Measured properties

Mn3O4 (body-centred tetragonal, 0 K) was studied experimentally, and its saturation magnetisation equals 0.274 T.
BiFeO3 (film, rhombohedral perovskite, weak ferromagnetism of antiferromagnet, polycrystalline film on glass) was studied experimentally, and its saturation magnetisation equals 0.00616 T.